As measured, NiS (P63/mmc, hexagonal) is found to have a unit cell of a = 3.44 Å, c = 5.35 Å.
As measured, NaCN (orthorhombic) is found to have a unit cell of a = 3.774 Å, b = 4.719 Å, c = 5.64 Å.
YbBa2Cu3O6 (tetragonal, oxygen-deficient) was studied experimentally, and its unit cell equals a = 3.841 Å, c = 11.828 Å.
As measured, ZnO (film, spin-coated then dipped) is found to have a unit cell of c = 5.208 Å.